Experimental results

formula	zone-centre LO phonon (experimental) [cm⁻¹]
InAs (cubic, 298 K)	238.6